formula	density (experimental) [g/cm³]
Li0.539Al0.461 (Fd-3m, B32 (NaTl type))	1.647
NaIO4(H2O)3 (R3, trigonal)	3.22
SrTiO3	5.04
Cu2(PO4)(OH) (libethenite)	3.97
Al2O3 (R-3c, corundum)	4.04
Zn (at STP)	7.133
K2SiF6 (Fm-3m, hieratite)	2.665
Er6CoSi2S14 (calculated from X-ray cell)	5.6369
Ba0.4Na0.2NbO3 (orthorhombic mm2)	5.3
H2 (solid, 14 K)	0.087
Ag3PO4 (P-43n)	6.37
FeO(OH)	4.37
TlCl3(H2O)4	3
Nb (given as specific gravity)	8.55
Sr5Al5Si21O2N35 (orthorhombic, calculated from lattice parameters)	3.495
Rb3BiBr6	4.19
(ZrO2)0.7833(Yb2O3)0.2167	7.1674
Sc2O3	3.8
Si4S6Br4 (triclinic)	2.61
CuAlO2 (R-3m, delafossite)	5.06
Ag8GeS6 (argyrodite, orthorhombic, specific gravity of mineral)	6.2
Ba(BrO3)2(H2O) (monoclinic, 291 K)	3.99
FeTe2 (frohbergite)	8.094
NaAlH4	1.2
Bi (given as specific gravity, 293 K)	9.75
Ga3LaSnS7 (monoclinic, from X-ray cell)	4.052
Ti2O3	4.585
MgV3O8 (orthorhombic, from X-ray cell)	3.42
Cu9S8 (yarrowite, calculated from X-ray cell)	4.89
CaCO3 (Pnma, aragonite, specific gravity)	2.94
BaSO4 (given as specific gravity)	4.45
Rb2Mg(SO4)2(H2O)6 (monoclinic Tutton's salt)	2.38